Measurements on GaN (P63mc, wurtzite, bulk material) yield a bulk modulus of 187 GPa.
Measurements on LiH (Fm-3m, B1 (NaCl type)) yield a bulk modulus of 34.24 GPa.
Measurements on Ca2Mg5Si8O22(OH)2 (tremolite) yield a bulk modulus of 85 GPa.
By experiment, one obtains for AlAsO4 (trigonal) a bulk modulus of 36 GPa.
By experiment, one obtains for Al a bulk modulus of 70 GPa.
Measurements on SiC (F-43m, 3C) yield a bulk modulus of 225 GPa.
By experiment, one obtains for Mg2SiO4 (Pnma, polycrystal, forsterite, adiabatic, 298 K) a bulk modulus of 125 GPa.
By experiment, one obtains for TlF a bulk modulus of 19.1 GPa.
Measurements on MnO (polycrystal, cubic, 293 K) yield a bulk modulus of 154 GPa.
Measurements on N (I213, cubic gauche, Vinet fit over 42-134 GPa extrapolated to zero pressure, B' fixed at 4) yield a bulk modulus of 301 GPa.
By experiment, one obtains for K2SnBr6 a bulk modulus of 12.5 GPa.
Measurements on MgGa2O4 (Fd-3m, spinel, from measured stiffnesses, 295 K) yield a bulk modulus of 192 GPa.
By experiment, one obtains for RbF a bulk modulus of 26.2 GPa.
By experiment, one obtains for GaN (6-coordinate, high-pressure phase) a bulk modulus of 235 GPa.
Measurements on BeSe yield a bulk modulus of 92.2 GPa.
Measurements on UO2 (ceramic, sintered sample) yield a bulk modulus of 212.7 GPa.